Laboratory data

## FeF3 (canted spins, weak ferromagnetism)
Experimental results
magnetic order: antiferromagnetic

## CaFe12O19 (P63/mmc, magnetoplumbite (M))
Experimental results
magnetic order: ferrimagnetic

## Ta2Co4O9
Experimental results
magnetic order: antiferromagnetic

## UCu3.5Fe1.5Al7 (polycrystal)
Experimental results
magnetic order: ferrimagnetic

## Fe2O3 (α, with weak parasitic ferromagnetism from spin canting)
Experimental results
magnetic order: antiferromagnetic

## TbCoSi2 (Cmcm, CeNiSi2 type)
Experimental results
magnetic order: antiferromagnetic

## SrFeO3 (Pm-3m, cubic perovskite, complex spiral structure)
Experimental results
magnetic order: antiferromagnetic

## (NH3)Rb3C60 (powder)
Experimental results
magnetic order: antiferromagnetic

## CsMnF4 (at low temperature)
Experimental results
magnetic order: ferromagnetic

## Cu61Mn24Al15 (Heusler alloy)
Experimental results
magnetic order: ferromagnetic

## Gd2O2Bi (polycrystal)
Experimental results
magnetic order: antiferromagnetic

## ErAs (film, ferromagnetic {111} sheets, alternately aligned)
Experimental results
magnetic order: antiferromagnetic

## Pd3Mn (atomically ordered state)
Experimental results
magnetic order: antiferromagnetic

## La2Mn2O7 (P2/m, monoclinic layered perovskite)
Experimental results
magnetic order: ferromagnetic

## YCrO3 (Pnma, weak ferromagnetism from spin canting)
Experimental results
magnetic order: antiferromagnetic

## Sr3Fe2O6.9
Experimental results
magnetic order: antiferromagnetic

## SmFeO3 (canted, weak net moment)
Experimental results
magnetic order: antiferromagnetic

## Tm2V2O7 (Fd-3m, pyrochlore)
Experimental results
magnetic order: ferromagnetic

## Mn0.75Cu0.25 (γ (tetragonal, fct))
Experimental results
magnetic order: antiferromagnetic

## Zn0.94V0.06O (from room-temperature hysteresis, very weak magnetisation, 298 K)
Experimental results
magnetic order: ferromagnetic

## LaCo5 (P6/mmm, CaCu5 type)
Experimental results
magnetic order: ferromagnetic

## MnAu3 (orthorhombic)
Experimental results
magnetic order: antiferromagnetic

## K2FeCl5(H2O) (deuterated (D2O in place of H2O))
Experimental results
magnetic order: antiferromagnetic

## CaMg2Fe16O27 (W-type hexaferrite)
Experimental results
magnetic order: ferrimagnetic